composition & method & unit cell \\
\hline
FeCr2Se4 (monoclinic, NiAs-related) & experiment & a = 6.27 Å \\